[experimental] SrSO4 (celestine, along b, 298 K): linear thermal expansion coefficient = 18.5 10⁻⁶/K
[experimental] Co (273 to 373 K): linear thermal expansion coefficient = 12.7 10⁻⁶/K
[experimental] Ni0.76Al0.24 (300 K): linear thermal expansion coefficient = 12.5 10⁻⁶/K
[experimental] FeS2 (320 K): linear thermal expansion coefficient = 8.9 10⁻⁶/K
[experimental] SiO2 (amorphous, fused quartz, 373 to 423 K): linear thermal expansion coefficient = 0.58 10⁻⁶/K
[experimental] Ti (polycrystal, 99.0% purity, 293 to 589 K): linear thermal expansion coefficient = 9.36 10⁻⁶/K
[experimental] Zn (P63/mmc, hcp, 300 K): linear thermal expansion coefficient = 29.7 10⁻⁶/K
[experimental] Fe (273 to 573 K): linear thermal expansion coefficient = 13.1 10⁻⁶/K
[experimental] Al6Si2O13 (mullite, mean over range, 273 to 1273 K): linear thermal expansion coefficient = 5.3 10⁻⁶/K
[experimental] YVO4 (I41/amd): linear thermal expansion coefficient = 7.3 10⁻⁶/K
[experimental] LiYF4 (along a): linear thermal expansion coefficient = 13.3 10⁻⁶/K
[experimental] AlN (ceramic, 200 W/m/K grade substrate, 313 to 1073 K): linear thermal expansion coefficient = 5.2 10⁻⁶/K
[experimental] GdTaO4 (fergusonite, along a): linear thermal expansion coefficient = 6.17 10⁻⁶/K
[experimental] Fe (Im-3m, α, 100 K): linear thermal expansion coefficient = 5.6 10⁻⁶/K
[experimental] SiO2 (quartz, along c, 273 to 691 K): linear thermal expansion coefficient = 10.5 10⁻⁶/K
[experimental] Al2O3 (ceramic, sintered, 313 to 1073 K): linear thermal expansion coefficient = 7.9 10⁻⁶/K
[experimental] Cd (hcp, 294 K): linear thermal expansion coefficient = 29.9 10⁻⁶/K
[experimental] CrSi2: linear thermal expansion coefficient = 9.6 10⁻⁶/K
[experimental] Bi (at STP): linear thermal expansion coefficient = 13 10⁻⁶/K
[experimental] C (graphite, along a, 2000 K): linear thermal expansion coefficient = 1.2 10⁻⁶/K
[experimental] KGd(WO4)2 (Nd-doped, along c): linear thermal expansion coefficient = 8.5 10⁻⁶/K
[experimental] Xe (solid, temperature approximate, close to 20 K, 20 K): linear thermal expansion coefficient = 116 10⁻⁶/K
[experimental] La0.7Sr0.3MnO3: linear thermal expansion coefficient = 11.7 10⁻⁶/K
[experimental] NaCl (673 K): linear thermal expansion coefficient = 51.9 10⁻⁶/K
[experimental] MgHfW3O12 (orthorhombic, along b, 400 to 873 K): linear thermal expansion coefficient = 4.4 10⁻⁶/K
[experimental] Ni (only 900 C given, may be mean up to it, 1173 K): linear thermal expansion coefficient = 15.9 10⁻⁶/K
[experimental] Ni3Al (polycrystal, approximate value, well-annealed, 1000 K): linear thermal expansion coefficient = 17 10⁻⁶/K
[experimental] GeO2 (amorphous): linear thermal expansion coefficient = 6.93 10⁻⁶/K
[experimental] GaP (cubic, 300 K): linear thermal expansion coefficient = 4.7 10⁻⁶/K
[experimental] MgTi2O5 (orthorhombic, along b, 293 to 1293 K): linear thermal expansion coefficient = 10.8 10⁻⁶/K
[experimental] Re (773 K): linear thermal expansion coefficient = 6.7 10⁻⁶/K
[experimental] Nb (Im-3m, bcc, 298 to 773 K): linear thermal expansion coefficient = 8 10⁻⁶/K